Laboratory data

| formula | isomer shift [mm/s], measured |
|---|---|
| Fe3O4 (powder, A site, relative to alpha-Fe, in used catalyst, for Fe, 295 K) | 0.34 |